Reported measurements

KF (Fm-3m, NaCl structure, 300 K) | measured | linear thermal expansion coefficient 31.7 10⁻⁶/K
TiO2 (P42/mnm, rutile, along a, 298 K) | measured | linear thermal expansion coefficient 7.19 10⁻⁶/K
BeAl2O4 (chrysoberyl, along c) | measured | linear thermal expansion coefficient 6.7 10⁻⁶/K
SiO2 (quartz (trigonal), in the basal plane, 298 K) | measured | linear thermal expansion coefficient 14.28 10⁻⁶/K
PuO2 (Fm-3m, fluorite, 298 to 1173 K) | measured | linear thermal expansion coefficient 12.14 10⁻⁶/K
Ti5Si3 (along c) | measured | linear thermal expansion coefficient 16.62 10⁻⁶/K
Ti (293 to 1073 K) | measured | linear thermal expansion coefficient 10.1 10⁻⁶/K
NiAl (mean up to 800 C) | measured | linear thermal expansion coefficient 14.8 10⁻⁶/K
CsH2AsO4 (in the basal plane) | measured | linear thermal expansion coefficient 12 10⁻⁶/K
U (orthorhombic, along b, 293 K) | measured | linear thermal expansion coefficient 0 10⁻⁶/K
U (β, along c, 293 to 993 K) | measured | linear thermal expansion coefficient 4.6 10⁻⁶/K
Al(OH)3 (gibbsite, along b) | measured | linear thermal expansion coefficient 10.62 10⁻⁶/K
Al2O3 (polycrystal, 273 to 1900 K) | measured | linear thermal expansion coefficient 8.53 10⁻⁶/K
Al (rounded, used for cooling from about 350 C to room temperature) | measured | linear thermal expansion coefficient 27 10⁻⁶/K
MnF2 (P42/mnm, rutile, in the basal plane, 723 K) | measured | linear thermal expansion coefficient 7.7 10⁻⁶/K
Zr (273 to 373 K) | measured | linear thermal expansion coefficient 5.7 10⁻⁶/K